Laboratory data

compound & method & Young's modulus [GPa] \\
\hline
Pd (polycrystal, conventional grain size) & experiment & 123 \\
Ti (commercially pure, unalloyed grades, 477 K) & experiment & 96 \\